Experimental results

| formula | heat capacity [J/(mol K)], measured |
|---|---|
| NaCl (300 K) | 49.4 |
| MnSe (Fm-3m, α (B1), 298 K) | 51.04 |
| Ag | 25 |
| Ag (fcc) | 24.4 |
| Na2WO4 | 140 |
| TiO2 (P42/mnm, rutile, 298 K) | 54.5 |
| SnO2 (cassiterite) | 57 |
| PbO (litharge, mean over 0-100 C, 273 to 373 K) | 46.8 |
| BaTiO3 (tetragonal) | 102 |
| Fe2O3 (hematite) | 105 |
| V | 26.6 |
| BaO (298.15 K) | 47.3 |
| Cd (hexagonal, 293 K) | 26.1 |
| Sb (approximate value, 294 K) | 25 |
| RbI (298 K) | 51.81 |
| Pb (commercial purity, chemical lead, 298 K) | 26.7 |
| LiNbO3 (300 K) | 94.5 |
| Ni (298 K) | 26.24 |
| B4C (ceramic, hot-pressed) | 52.5 |
| Ru (298.15 K) | 24.27 |
| HgI2 | 77 |
| MgSiO3 | 78.5 |
| BeO (ceramic, 293 K) | 27.22 |
| Ge (Fd-3m, diamond) | 22.81 |